Experiments find that Al2O3 (polycrystal, sintered at 1400 C in Ar, with Ni) has a work of adhesion of 0.518 J/m². Experiment gives Al2O3 (R-3c, (0001) face, α, liquid metal, in Ar + H2, with Pb) a work of adhesion of 0.19 J/m².